composition & method & unit cell \\
\hline
Ca0.35Fe0.65SiO3 (clinopyroxene) & experiment & a = 9.81 Å, b = 9.05 Å, c = 5.23 Å \\